Measured properties

Experiments find that Co(NH3)5Cl3 has a formation enthalpy of -1064.8 kJ/mol. Experiments find that SiB6 has a formation enthalpy of -117 kJ/mol. Experiment gives ZnO (hexagonal, 298 K) a formation enthalpy of -351 kJ/mol. Experiment gives CuFeS2 (tetragonal) a formation enthalpy of -181 kJ/mol. Experiments find that Pb3O4 (tetragonal, 298 K) has a formation enthalpy of -718.4 kJ/mol. Experiments find that BN (h-BN (graphite-like hexagonal), 298 K) has a formation enthalpy of -250.6 kJ/mol. Experiments find that TiO (monoclinic, 298 K) has a formation enthalpy of -542.7 kJ/mol. Experiments find that CdSiAs2 has a formation enthalpy of -74.5 kJ/mol. Experiments find that CdCl2 (R-3m, C19, 298 K) has a formation enthalpy of -389 kJ/mol. Experiment gives SbOCl (P21/c, monoclinic, 298 K) a formation enthalpy of -380 kJ/mol. Experiment gives XeF6 (solid) a formation enthalpy of -361 kJ/mol. Experiments find that Li2BeF4 (R-3, phenacite type, derived from calorimetric enthalpies of mixing, 298.15 K) has a formation enthalpy of -2273.6 kJ/mol. Experiments find that CaFeSi2O6 (clinohedenbergite, assessed, adjusted to phase-equilibrium data, 298 K) has a formation enthalpy of -2839 kJ/mol. Experiments find that MgFe2O4 (magnesioferrite, cubic, 298 K) has a formation enthalpy of -1430 kJ/mol. Experiments find that AlNi (298 K) has a formation enthalpy of -134 kJ/mol. Experiments find that PbI2 (298 K) has a formation enthalpy of -175.48 kJ/mol. Experiment gives Cu3(PO4)2(H2O)2 (298 K) a formation enthalpy of -2842.2 kJ/mol. Experiment gives K2SiF6 (298 K) a formation enthalpy of -2807 kJ/mol. Experiments find that NiTiO3 (298 K) has a formation enthalpy of -1201 kJ/mol. Experiments find that Ca(NO3)2(H2O)4 (298 K) has a formation enthalpy of -2131.3 kJ/mol. Experiment gives WSe2 (298 K) a formation enthalpy of -185.3 kJ/mol. Experiment gives Cr2(SO4)3 (298 K) a formation enthalpy of -2949.7 kJ/mol. Experiments find that AsS (P21/c, α, realgar, 298.15 K) has a formation enthalpy of -31.8 kJ/mol. Experiments find that NaClO4 (298 K) has a formation enthalpy of -386 kJ/mol.